Experimental results

compound, source, density [g/cm³]
"Mn (face-centered tetragonal, 293 K)", experimental, 7.2
"CuBr (γ, 289 K)", experimental, 5.1
"Mn2TiO4 (Fd-3m, β, cubic spinel, quenched to room temperature)", experimental, 4.5
NH4I (298 K), experimental, 2.5
CdO (specific gravity), experimental, 8.1
Ba(Rh0.5Nb0.5)O3 (perovskite-type), experimental, 6.9
"BaMn2FeO(Si2O7)(OH) (C2/c, ericssonite, from X-ray cell)", experimental, 4.4
"PbI2 (P-3m1, C6 type)", experimental, 6.1
"CoS2 (cattierite, 298 K)", experimental, 4.8
"SiC (ceramic, mirror substrate material)", experimental, 3.2
"Mg(BO2)2(H2O)3 (P42/m, pinnoite, calculated from measured unit cell)", experimental, 2.3
"NaCaB5O9(H2O)8 (P-1, ulexite)", experimental, 2